According to lab measurements, PbO (Pca21, massicot, orthorhombic, 298 K) has a heat capacity of 45.81 J/(mol K).